composition	unit cell (measured)
Cu2ZnGeSe4 (reported as stannite, Cu/Zn disorder likely)	c = 11.04 Å
CaSO4(H2O)2 (gypsum)	a = 5.68 Å, b = 15.2 Å, c = 6.52 Å
SmS (film, semiconducting, polycrystalline film)	a = 5.96 Å
PbFe4O7 (P312, plumboferrite)	a = 11.86 Å, c = 47.14 Å
Hg4GeS6 (low-temperature, monoclinic)	c = 12.36 Å
Mg7Y (β' orthorhombic, precipitate in Mg alloy)	a = 6.5 Å, b = 22.7 Å, c = 5.2 Å
ZrSiSe (tetragonal)	c = 8.37 Å
BaAl2Si2O8 (celsian (monoclinic, ordered))	a = 8.65 Å, b = 13.13 Å
ThGeO4 (I41/amd, zircon (β), hydrothermally prepared)	a = 7.24 Å, c = 6.53 Å
CuFeS2 (I-42d, chalcopyrite, tetragonal α)	a = 5.29 Å, c = 10.41 Å
Gd(Fe0.42Al0.58)12 (I4/mmm, ThMn12 type)	a = 8.71 Å, c = 5.03 Å
Ba2Sb4GeS10 (tetragonal)	a = 11.31 Å, c = 13.64 Å